Measured properties

compound, source, Young's modulus [GPa]
"Be2C (antifluorite, 273 K)", experimental, 314
"CoAl (Pm-3m, B2, 1350 K)", experimental, 225
Cr2GeC (polycrystal), experimental, 200
Cr3C2, experimental, 380
Mo (annealed), experimental, 324
AlN (hexagonal), experimental, 345
"Fe (polycrystal, cold-rolled, textured, along 45 deg to rolling direction)", experimental, 205
"MgO (ceramic, typical, dense ceramic)", experimental, 300
Cd (hcp), experimental, 63
"ZrCoSb (polycrystal, half-Heusler, spark plasma sintered)", experimental, 207
"Fe (polycrystal, carbonyl iron, 298 K)", experimental, 203
Al2O3 (α), experimental, 380
As2S3 (amorphous), experimental, 16
"C (Fd-3m, diamond, CVD)", experimental, 1160
Cr3C2 (ceramic), experimental, 370
"Al2O3 (ceramic, 99% pure, density 3.83 g/cm3, 298 K)", experimental, 345